Laboratory data

Task: give the experimental result for YbNi3Al9.
Answer: Néel temperature 3.4 K

Q: What Néel temperature has been measured for NdBa2Cu3O6.35 (upper transition, Cu plane spins)?
A: 230 K.

Task: give the experimental result for Ce (complex order).
Answer: Néel temperature 12.5 K

Task: give the experimental result for CrAs (Pnma, MnP type, first-order transition, helimagnetic).
Answer: Néel temperature 267 K